- Mo (for H, 298 to 403 K): activation energy of diffusion (measured) 0.4 eV